Reported measurements

## InAs (direct, 0 K)
Measured results
band gap: 0.43 eV

## VO2 (300 K)
Measured results
band gap: 0.65 eV

## WS2 (2H, indirect, optical absorption, 300 K)
Measured results
band gap: 1.35 eV

## In0.70Ga0.30As0.66P0.34 (film, 300 K)
Measured results
band gap: 0.96 eV